Measured properties

formula, source, linear thermal expansion coefficient [10⁻⁶/K]
"Si3N4 (P31c, α, bulk)", measured, 3
"Zr (P63/mmc, α, hcp, 293 to 473 K)", measured, 5.4
"KAl2(AlSi3O10)(OH)2 (muscovite, natural mineral, perpendicular to cleavage plane, along c)", measured, 17
"PtS2 (P-3m1, powder, Cd(OH)2 type, along c, 293 to 523 K)", measured, 37
BeCr2O4 (298 to 1273 K), measured, 7.48
Yb (fcc), measured, 25
AgCl (698 K), measured, 69.99
"CdS (along c, 600 K)", measured, 4.2